WC is metallic, so its gap is 0 eV.

The accepted value for the gap of B4C is approximately 2.09 eV.